Task: give the experimental result for Cu (polycrystal, worked, 291 K).
Answer: Young's modulus 123 GPa

Task: give the experimental result for Al2O3 (ceramic, sintered, bulk density 3.8).
Answer: Young's modulus 363 GPa

Q: What Young's modulus has been measured for K (quasi-isotropic, 298 K)?
A: 2.25 GPa.

Q: What Young's modulus has been measured for C (amorphous, film, diamond-like carbon, 375 nm PVD film on Si, density taken as 3.5 g/cm3, uncertainty 95 GPa)?
A: 581 GPa.